Te (direct, from exponential fit to pressure dependence, laser emission) was studied experimentally, and its pressure slope of the gap equals -200 meV/GPa.
As measured, HgTe (negative (inverted) Gamma6-Gamma8 gap, p-type, quantum oscillations under pressure, 1.7 K) is found to have a pressure slope of the gap of 80 meV/GPa.
AgBr (indirect exciton gap, resonant Raman scattering, 7 K) was studied experimentally, and its pressure slope of the gap equals -15 meV/GPa.
As measured, GaN is found to have a pressure slope of the gap of 39 meV/GPa.
GaN (direct) was studied experimentally, and its pressure slope of the gap equals 42 meV/GPa.
Hg0.82Cd0.18Te (signed Gamma6-Gamma8 gap E0) was studied experimentally, and its pressure slope of the gap equals 84 meV/GPa.
As measured, PbSe is found to have a pressure slope of the gap of -80 meV/GPa.
As measured, ZnS (direct gap) is found to have a pressure slope of the gap of 57 meV/GPa.
GaN (P63mc, wurtzite, direct gap, linear coefficient of quadratic fit, from exciton emission shift, photoluminescence under pressure) was studied experimentally, and its pressure slope of the gap equals 39 meV/GPa.
As measured, ZnSe (F-43m, zincblende) is found to have a pressure slope of the gap of 70 meV/GPa.
As measured, SmS (Fm-3m, NaCl type, 4f to 5d-6s gap, semiconducting phase below 6.5 kbar) is found to have a pressure slope of the gap of -100 meV/GPa.
InP was studied experimentally, and its pressure slope of the gap equals 84 meV/GPa.
As measured, Ga0.52In0.48P (direct gap, bulk disordered alloy, linear up to 2.6 GPa, photoluminescence under pressure, 25 K) is found to have a pressure slope of the gap of 84 meV/GPa.
CdIn2S4 (spinel, indirect gap, optical absorption, 298 K) was studied experimentally, and its pressure slope of the gap equals 71 meV/GPa.
As measured, AgGaSe2 (I-42d, chalcopyrite, 300 K) is found to have a pressure slope of the gap of 53 meV/GPa.
GaN (P63mc, wurtzite, hydrostatic pressure) was studied experimentally, and its pressure slope of the gap equals 39 meV/GPa.